Values from experiment

CoRh2O4 (Fd-3m, spinel) by measurement -> unit cell a = 8.49 Å
Ba0.67Sn2.66In1.34O8 (hollandite, monoclinic, unique axis c) by measurement -> unit cell a = 10.84 Å, b = 10.18 Å, c = 3.21 Å
K(UO2)(VO4) (synthetic, anhydrous) by measurement -> unit cell a = 6.59 Å, b = 8.4 Å, c = 10.43 Å
K2PtCl4 (P4/mmm, 120 K) by measurement -> unit cell a = 6.98 Å, c = 4.1 Å
LiH by measurement -> unit cell a = 4.09 Å
NbN (Fm-3m, B1 (NaCl type)) by measurement -> unit cell a = 4.38 Å
ErFeO3 by measurement -> unit cell a = 5.26 Å, b = 5.58 Å, c = 7.59 Å
ZrSe2 (P-3m1, CdI2 type) by measurement -> unit cell a = 3.77 Å, c = 6.15 Å